Sm (α, 298 K) | experimental | bulk modulus 38 GPa
Mg | experimental | bulk modulus 34 GPa
GdAlO3 | experimental | bulk modulus 203 GPa
Fe3O4 (Fd-3m, powder, spinel, isothermal, 2nd-order Birch-Murnaghan fit, K'=4 fixed, 298 K) | experimental | bulk modulus 187 GPa
NaCl (Fm-3m, B1) | experimental | bulk modulus 25 GPa
ZrC (polycrystal, cubic, polycrystal average from single-crystal data, 293 K) | experimental | bulk modulus 223 GPa
FeO (Fm-3m, NaCl type) | experimental | bulk modulus 153 GPa
FeBO3 (trigonal, adiabatic, Hill average from measured single-crystal stiffnesses, 298 K) | experimental | bulk modulus 224 GPa
I2 (298 K) | experimental | bulk modulus 14 GPa
Au (Fm-3m, isothermal, zero pressure) | experimental | bulk modulus 167 GPa
MgO (Fm-3m, polycrystal, periclase, isothermal, 298 K) | experimental | bulk modulus 160 GPa
W (bcc) | experimental | bulk modulus 310 GPa